Measured properties

By experiment, one obtains for Be (sublimation enthalpy at 298 K, 298 K) a cohesive energy of 324 kJ/mol.